Experimental results

SiC (4H, 0/- transition, cubic site, semi-insulating, for C vacancy with H, 77 K) | measured | defect level below the conduction band 1.36 eV
Si (interstitial Ti, dilute limit, for Ti) | measured | defect level below the conduction band 0.3 eV
Si (donor, hydrogenated Rh-doped sample, for CH complex) | measured | defect level below the conduction band 0.16 eV
Si (n-type, electron-irradiated, tentative assignment, for vacancy-oxygen pair, 21 K) | measured | defect level below the conduction band 0.16 eV
Si (for vacancy-oxygen complex (VO)) | measured | defect level below the conduction band 0.18 eV
Ge (acceptor, for Au) | measured | defect level below the conduction band 0.2 eV
Si (acceptor, for Au-V pair (V = vanadium)) | measured | defect level below the conduction band 0.2 eV
Si (donor, ground state, for As) | measured | defect level below the conduction band 0.053 eV
GaAs (deep electron trap, n-type LEC crystal, thermal activation energy, for EL2 defect (As antisite related)) | measured | defect level below the conduction band 0.79 eV
Ge (acceptor, activation energy for electron emission, tentative assignment, for divacancy) | measured | defect level below the conduction band 0.29 eV
C (diamond, donor, single substitutional, for N) | measured | defect level below the conduction band 1.7 eV
Si (for Au-Fe complex) | measured | defect level below the conduction band 0.35 eV
FeF3 (film, donor, for F vacancy) | measured | defect level below the conduction band 1.1 eV
GaAs (film, metastable deep center, one of three levels, N-doped chloride VPE layer, for N-related complex) | measured | defect level below the conduction band 0.33 eV
Si (acceptor, 0/- transition, for interstitial C) | measured | defect level below the conduction band 0.1 eV
Bi12SiO20 (level when occupied by an electron, for Si vacancy, 298 K) | measured | defect level below the conduction band 2.6 eV
C (diamond, deep donor, substitutional, approximate, for N) | measured | defect level below the conduction band 1.7 eV
SiC (P63mc, 6H, acceptor, second of two levels listed, for V) | measured | defect level below the conduction band 0.72 eV
Si (interstitial Mg, double donor, first donor level, for Mg) | measured | defect level below the conduction band 0.11 eV
Si (acceptor, probably interstitial, for Re) | measured | defect level below the conduction band 0.07 eV
SiC (6H, electron trap T1B, n-type N-doped, DLTS activation energy, tentative assignment, for carbon vacancy-carbon antisite complex) | measured | defect level below the conduction band 0.4 eV
Si (for Sb) | measured | defect level below the conduction band 0.043 eV
Si (electron trap, quenched, for Mn) | measured | defect level below the conduction band 0.41 eV
Si (acceptor, -/0, interstitial, for Ti) | measured | defect level below the conduction band 0.08 eV